Experimental results

formula	magnetic order (measured)
Fe2PO5 (I41/amd, β, filled lipscombite structure, weak ferromagnetism also seen below TN)	antiferromagnetic
Nd0.5Sr0.5MnO3 (CE-type charge-ordered majority phase, coexisting minority phases)	antiferromagnetic
KCuF3 (A-type, both tetragonal polytypes, spins in ab plane)	antiferromagnetic
NpCo2Ge2 (I4/mmm, ThCr2Si2 type)	antiferromagnetic
BaCo0.75Zn0.75Fe16.5O27 (W-type hexaferrite)	ferrimagnetic
NdCo2As2	ferrimagnetic
DyCoFe3B	ferrimagnetic
Fe2O3 (R-3c, hematite, spin-canted, weak parasitic ferromagnetism above Morin transition)	antiferromagnetic
GdBrH2	antiferromagnetic
Cr2Ge2Te6 (few-layer and layered van der Waals crystal)	ferromagnetic
Zn0.94Fe0.06O (powder, room-temperature ferromagnetism, solid-state reaction sample, 298 K)	ferromagnetic
Nd0.5Sr0.3Na0.2MnO3 (Pnma, orthorhombic perovskite)	ferromagnetic
BaFe2As2 (orthorhombic)	antiferromagnetic
GdRh2 (Fd-3m, powder, cubic Laves phase)	ferromagnetic
AgCrO2 (R-3m, delafossite, 120° spin order, triangular lattice)	antiferromagnetic
CeVO3 (orthorhombic perovskite, canted)	antiferromagnetic